Task: give the experimental result for GaP (cubic, 300 K).
Answer: unit cell a = 5.45 Å

Q: What unit cell has been measured for Tm (P63/mmc, hcp)?
A: a = 3.52 Å, c = 5.56 Å.

Task: give the experimental result for Na6Zn(SO4)4(H2O)2 (triclinic).
Answer: unit cell a = 6.05 Å, b = 6.82 Å, c = 10.14 Å

Task: give the experimental result for Cu2Ag2Sr6Ge4S16 (cubic).
Answer: unit cell a = 14.03 Å

Task: give the experimental result for Na0.70WO3 (cubic).
Answer: unit cell a = 3.84 Å

Task: give the experimental result for Ag3Pb2Sb3S8 (diaphorite, orthorhombic).
Answer: unit cell c = 5.89 Å

Task: give the experimental result for N2 (P63/mmc, β-N).
Answer: unit cell a = 4.05 Å, c = 6.63 Å

Q: What unit cell has been measured for TlPbAs2SbS6 (jentschite, monoclinic)?
A: a = 8.12 Å.

Task: give the experimental result for TiTe2 (P-3m1).
Answer: unit cell c = 6.54 Å

Q: What unit cell has been measured for Cs2LiGdCl6 (Fm-3m, elpasolite (cubic K2NaAlF6 type))?
A: a = 10.53 Å.

Q: What unit cell has been measured for BaIn0.5U0.5O2.75 (perovskite, pseudocubic subcell, cube root of volume per formula unit)?
A: a = 4.28 Å.

Task: give the experimental result for ZnTm2S4 (olivine type, along b).
Answer: unit cell b = 7.77 Å

Q: What unit cell has been measured for NiFe2O4 (Fd-3m, spinel)?
A: a = 8.41 Å.

Q: What unit cell has been measured for ZnTm2S4 (olivine type)?
A: c = 6.26 Å.

Task: give the experimental result for Na0.90Fe0.90Ti1.10O4.
Answer: unit cell a = 9.25 Å, b = 2.97 Å, c = 11.34 Å

Q: What unit cell has been measured for Ti5P3 (P63/mcm, Mn5Si3 type)?
A: a = 7.22 Å.

Task: give the experimental result for Ba3Mn2Fe24O41 (Z-type hexaferrite).
Answer: unit cell a = 5.88 Å, c = 52.8 Å

Q: What unit cell has been measured for Na3AlF6 (powder, monoclinic, precipitated at Na:Al:F = 3:1:8)?
A: a = 5.42 Å, b = 5.58 Å, c = 7.76 Å.

Task: give the experimental result for K2Cu(SeO4)2(H2O)6 (Tutton's salt).
Answer: unit cell a = 9.16 Å, b = 12.22 Å, c = 6.34 Å

Q: What unit cell has been measured for K3Zn2F7 (I4/mmm, Sr3Ti2O7 type)?
A: a = 4.06 Å, c = 21.17 Å.

Q: What unit cell has been measured for K7NiV13O38(H2O)18 (I4/mmm)?
A: a = 11.37 Å, c = 19.56 Å.

Q: What unit cell has been measured for Na2MgVF7 (orthorhombic weberite type, 298 K)?
A: a = 7.24 Å, b = 10.3 Å, c = 7.45 Å.

Q: What unit cell has been measured for Dy2SiO4Se?
A: a = 6.04 Å, b = 6.96 Å, c = 10.81 Å.

Task: give the experimental result for Ba3MgTa2O9 (trigonal).
Answer: unit cell a = 5.78 Å, c = 7.07 Å

Q: What unit cell has been measured for ZrTc2 (P63/mmc, MgZn2 type (C14))?
A: a = 5.22 Å, c = 8.65 Å.

Task: give the experimental result for YNi9In2 (P4/mbm, superstructure to Ce(Mn0.55Ni0.45)11 type).
Answer: unit cell a = 8.22 Å, c = 4.83 Å

Q: What unit cell has been measured for Co2P (Ni2Si type)?
A: a = 6.67 Å, c = 3.54 Å.

Task: give the experimental result for SrFe0.95S0.05O3 (Pm-3m, powder, cubic perovskite, oxygen-deficient (3-delta, delta not given), reduced by heating in N2 to 950 C).
Answer: unit cell a = 3.93 Å

Q: What unit cell has been measured for PdO (P42/mmc, tetragonal, 493 K)?
A: a = 3.05 Å, c = 5.35 Å.

Q: What unit cell has been measured for ZrS0.4Se1.6 (hexagonal)?
A: a = 3.74 Å, c = 6.08 Å.

Task: give the experimental result for SmOI (P4/nmm, PbFCl type).
Answer: unit cell c = 9.18 Å

Q: What unit cell has been measured for ZnSe2O5 (orthorhombic)?
A: a = 6.8 Å, b = 10.41 Å, c = 6.07 Å.